{"formula": "ZrO2 (P21/c, baddeleyite, to orthorhombic Pbcm, approximate)", "source": "measured", "transition pressure [GPa]": 3.5}
{"formula": "Si (Fd-3m, diamond, to body-centered tetragonal beta-Sn, approximate)", "source": "measured", "transition pressure [GPa]": 11}